Reported measurements

compound, source, hole mass [m_e]
PbTe, experimental, 0.2
ZnTe (zincblende), experimental, 0.6
"PbSe (1e+19 carriers per cm³, density-of-states, per valley (4 valleys), p-type, 300 K)", experimental, 0.13
"In0.53Ga0.47As (F-43m, zinc blende, heavy hole, along [111])", experimental, 0.6
"CdS (density-of-states, 298 K)", experimental, 1
CdS (along c), experimental, 2.5
CdTe (heavy holes), experimental, 0.63
"PbTe (L valleys, band curvature mass, transverse, 298 K)", experimental, 0.02
GaSb (approximate), experimental, 0.4
InP (heavy holes), experimental, 0.6
"CuInSe2 (I-42d, chalcopyrite, heavy holes, 300 K)", experimental, 0.71
"Cu2O (green series valence band, from exciton reduced mass, heavy holes, 4.2 K)", experimental, 1.4